compound	elastic constant C11 (measured) [GPa]
Cs (78 K)	2.47
Mg0.75Fe0.36Al1.90O4 (Fd-3m, pleonaste, spinel, 298 K)	269.5